Values from experiment

formula	formation enthalpy (measured) [kcal/mol]
Ba(H2PO4)2 (298 K)	-747
CrCl3 (291 K)	-143
Ir2S3 (298 K)	-56
Ti3O5 (298 K)	-586.9
H3AsO4 (291 K)	-214.9
MgB4 (298 K)	-25.1
PbCl2	-85.39
CdCl2 (298 K)	-92.149
UO2CrO4(H2O)5.5 (298 K)	-838.8
PH4I (relative to white phosphorus)	-15.8
NaBH4 (298 K)	-43.82
Ca3Bi2 (298 K)	-126
HAuBr4(H2O)5 (298.15 K)	-398.7
PbCrO4	-218
NiF2 (298 K)	-157.5
Co2S3 (298 K)	-47
NiAl (298 K)	-28.3
Al2Si2O7 (metakaolinite, 298 K)	-792.7
NaAlO2 (298 K)	-273
U3Si (298 K)	-22
Ba3(PO4)2 (crystalline)	-969.1
Al2O3 (298 K)	-399.9
NaH2PO3(H2O)2.5 (298 K)	-454.8
SiC (cubic, 298 K)	-15